- Ag0.953Sn0.047 (for Ag, 893 to 1073 K): activation energy of diffusion (experimental) 37.5 kcal/mol
- W (polycrystal, for C, 1523 to 1723 K): activation energy of diffusion (experimental) 49.6 kcal/mol